Experimental results

compound & method & hole mass [m_e] \\
\hline
GaAs (F-43m, zincblende, below 100 K, heavy holes) & experiment & 0.51 \\
InP (F-43m, zincblende, density-of-states, 300 K) & experiment & 0.64 \\
CdTe (along [110], light holes) & experiment & 0.12 \\
CdTe (along [100], light holes) & experiment & 0.12 \\
GaAs (heavy holes) & experiment & 0.49 \\
SiC & experiment & 1 \\
GaN (P63mc, wurtzite, approximate experimental value) & experiment & 1 \\
Si (average over warped band, heavy holes) & experiment & 0.5 \\